The band gap of UAsSe is 0 eV, as it is metallic.

Copper antimony diselenide (CuSbSe2) exhibits a band gap of 1.1 eV.